Measured properties

KCr(SO4)2(H2O)12 (for Cr) by measurement -> effective paramagnetic moment 3.8 μB
YCo4B (mean over Co sites, above Curie temperature, for Co) by measurement -> effective paramagnetic moment 2.2 μB
UAlNi (P-62m, Fe2P type, per formula unit (one U), for U) by measurement -> effective paramagnetic moment 2.2 μB
Er2(SO4)3(H2O)8 (for Er, 300 K) by measurement -> effective paramagnetic moment 9.4 μB
Li0.05Mn0.95Se (Fm-3m, NaCl type, for Mn) by measurement -> effective paramagnetic moment 5.1 μB
UAl2 (high-temperature Curie-Weiss fit, for U) by measurement -> effective paramagnetic moment 3.1 μB
CePdSi3 (I4mm, BaNiSn3 type, for Ce) by measurement -> effective paramagnetic moment 2.6 μB
Gd0.9Rh4Sb10.2Sn1.8 (Im-3, filled skutterudite, for Gd, 100 to 200 K) by measurement -> effective paramagnetic moment 8.5 μB